Laboratory data

When TaC (Fm-3m, NaCl type) is measured, the density is 14.49 g/cm³. When (NH4)2Fe(SO4)2(H2O)6 (293 K) is measured, the density is 1.864 g/cm³.